Reported measurements

BeO (ceramic, 99.5% beryllia) by measurement -> breakdown field 0.091 MV/cm
PbZrO3 (typical dielectric strength of material) by measurement -> breakdown field 0.079 MV/cm